Experimental results

By experiment, one obtains for GaAs (n-type, cleaned in sealed N2 ambient, essentially oxide-free, with Pt) a Schottky barrier for electrons of 0.98 eV. Measurements on Si (n-type, with Cr, 300 K) yield a Schottky barrier for electrons of 0.57 eV. By experiment, one obtains for SiC (4H, transferred CVD graphene contact, zero bias, with C) a Schottky barrier for electrons of 0.91 eV. Measurements on GaAs ((111) face, n-type, chemically etched surface, with Ni, 300 K) yield a Schottky barrier for electrons of 0.67 eV. By experiment, one obtains for Ge (n-type, with Cu) a Schottky barrier for electrons of 0.5 eV. Measurements on CdS (n-type, with Pd) yield a Schottky barrier for electrons of 0.62 eV. Measurements on GaN (with Ni) yield a Schottky barrier for electrons of 0.84 eV. By experiment, one obtains for ZnO ((0001) face, chemically cleaned, air-exposed, highest value, with Ag) a Schottky barrier for electrons of 1.11 eV. Measurements on SiC (P63mc, (0001) face, 6H, n-type, Si-face, contact annealed at 700 C, with Ti) yield a Schottky barrier for electrons of 1.04 eV. Measurements on GaSb (n-type; average where reported values spread, with Sb, 300 K) yield a Schottky barrier for electrons of 0.42 eV. Measurements on GaN (n-type, chemically cleaned, air-exposed, with Fe) yield a Schottky barrier for electrons of 0.85 eV. By experiment, one obtains for GaAs ((100) face, n-type, CE surface, with Ag, 300 K) a Schottky barrier for electrons of 0.85 eV. Measurements on GaAs (n-type, with Cu) yield a Schottky barrier for electrons of 0.85 eV. By experiment, one obtains for TiO2 (film, rutile, thermally grown oxide, contact annealed at 190 C in air, with Ni, 298 K) a Schottky barrier for electrons of 1 eV. Measurements on GaAs ((111) face, n-type, chemically etched surface, with Ni, 300 K) yield a Schottky barrier for electrons of 0.83 eV. Measurements on CdTe (n-type, highest reported value, with Al, 300 K) yield a Schottky barrier for electrons of 0.76 eV.